Dy0.4Ho0.6Al2 (4.2 K) | experimental | saturation moment per atom 3.1 μB
CoCr2O4 (at 7400 Oe, 4.2 K) | experimental | saturation moment per atom 0.029 μB
Ni50.4Mn24.6Ga25.0 (martensite, at 9 T, 10 K) | experimental | saturation moment per atom 1 μB
Co (hexagonal, absolute saturation, 0 K) | experimental | saturation moment per atom 1.7 μB
Fe0.94Sn0.06 | experimental | saturation moment per atom 2.2 μB
Ni0.9443Zn0.0557 (extrapolated to 0 K, 0 K) | experimental | saturation moment per atom 0.48 μB
Pd0.99Fe0.01 (ground state) | experimental | saturation moment per atom 0.084 μB
Sc2FeRu2.04Ir2.96B2 (at 5 T, 4 K) | experimental | saturation moment per atom 0.045 μB
Tb (along easy axis) | experimental | saturation moment per atom 9.3 μB
Ba2Zn2Fe12O22 (Y-type) | experimental | saturation moment per atom 0.48 μB
Co2VGa (Heusler) | experimental | saturation moment per atom 0.48 μB
ErFe2H5 | experimental | saturation moment per atom 0.45 μB